Measured properties

SiO2 (α-cristobalite, 298 K) by measurement -> elastic constant C66 25.7 GPa
LiCsSO4 (orthorhombic, 298 K) by measurement -> elastic constant C66 16.7 GPa